Values from experiment

Zr0.9564Sn0.0436 (for Sn, 1273 to 1523 K) | lab-measured | activation energy of diffusion 52 kcal/mol
Ni (chemical diffusion, 0-9 at.% Mo, for Mo, 1273 to 1573 K) | lab-measured | activation energy of diffusion 64.4 kcal/mol
Ti (polycrystal, β, for Mo, 1173 to 1873 K) | lab-measured | activation energy of diffusion 43 kcal/mol
Pd0.92Y0.08 (for H) | lab-measured | activation energy of diffusion 7.31 kcal/mol
Fe (Fm-3m, γ (fcc), dilute, for S, 1473 to 1623 K) | lab-measured | activation energy of diffusion 53.4 kcal/mol
Pr (polycrystal, β, for Pr) | lab-measured | activation energy of diffusion 29.4 kcal/mol
Fe (polycrystal, α, for Mo, 1023 to 1148 K) | lab-measured | activation energy of diffusion 73 kcal/mol
Al (initial alloy 0.84 at% Zn, for Zn, 688 to 828 K) | lab-measured | activation energy of diffusion 27.8 kcal/mol
Mg (polycrystal, for Ag, 749 to 894 K) | lab-measured | activation energy of diffusion 28.5 kcal/mol
Pb (self-diffusion, for Pb, 379 to 597 K) | lab-measured | activation energy of diffusion 27.9 kcal/mol
Ni0.8701Mo0.1299 (for Co, 1323 to 1523 K) | lab-measured | activation energy of diffusion 66.5 kcal/mol
Fe (0.1-1.0 wt% C, welded carbon steel couple, for C, 1023 to 1523 K) | lab-measured | activation energy of diffusion 32 kcal/mol